Values from experiment

Experiment gives Sb (293 K) a resistivity of 41 μΩ cm.

Experiments find that Pm (polycrystal, 373 K) has a resistivity of 64 μΩ cm.

Experiments find that Au (160 K) has a resistivity of 1.2 μΩ cm.

Experiments find that Nb (1073 K) has a resistivity of 43 μΩ cm.

Experiments find that Cu (commercial purity, typical) has a resistivity of 1.7 μΩ cm.

Experiments find that Os (given as conductivity, 293 K) has a resistivity of 9.5 μΩ cm.

Experiments find that UIr2 (Fd-3m, polycrystal, MgCu2 type, residual resistivity subtracted, 300 K) has a resistivity of 122 μΩ cm.

Experiment gives CaRuO3 (300 K) a resistivity of 250 μΩ cm.

Experiment gives Cu0.57Ni0.43 (295 K) a resistivity of 49 μΩ cm.

Experiment gives Fe (pure bulk, 300 K) a resistivity of 10 μΩ cm.

Experiments find that Pt (film, electrodeposited, 273 K) has a resistivity of 9.8 μΩ cm.

Experiment gives Sb (rhombohedral, 293 K) a resistivity of 42 μΩ cm.